Laboratory data

compound & method & Schottky barrier for electrons [eV] \\
\hline
ZnO (film, 8e+15 carriers per cm³, P-doped, N2 anneal 300 C after metal, ideality factor 4.3, with Pt) & experiment & 0.42 \\
GaAs ((110) face, 1e+17 carriers per cm³, n-type, metal deposited as preformed clusters, Fermi level below CBM, with Al) & experiment & 0.33 \\
SiO2 (amorphous, film, metal Fermi level to SiO2 conduction band edge, MOS structure, with Au) & experiment & 4.1 \\
SiC (P63mc, 6H, n-type, annealed at 700 C, with CoSi2) & experiment & 1.1 \\
Si (n-type, polycrystalline contact, (111) and (100) faces, with Sb, 100 to 200 K) & experiment & 0.3 \\
Si ((100) face, n-type Si, polycrystalline silicide, with YSi2) & experiment & 0.39 \\
GaN (chemically cleaned, air-exposed surface, with Au) & experiment & 0.9 \\
SiC (P63mc, film, 4H, n-type epilayer 150 um, ideality factor 1.2, with Ni, 298 K) & experiment & 1.4 \\
GaN (chemically cleaned, air-exposed surface, with Ni) & experiment & 1.4 \\
GaAs ((110) face, n-type, air-exposed cleaved surface, after 370 C anneal, with Au, C-V) & experiment & 0.72 \\
Si (n-type by convention, with PtSi) & experiment & 0.87 \\
SiC (P63mc, (0001) face, 4H, n-type, as-deposited contact, with Ti) & experiment & 1.1 \\